Measured properties

- Al (average of experimental values): vacancy migration energy (lab-measured) 13 kcal/mol
- LiCl (for Li): vacancy migration energy (lab-measured) 9.22 kcal/mol
- CaF2 (for F): vacancy migration energy (lab-measured) 16 kcal/mol
- CsCl (anion vacancy, for Cl): vacancy migration energy (lab-measured) 8 kcal/mol
- LiCl (cation vacancy, for Li): vacancy migration energy (lab-measured) 9.5 kcal/mol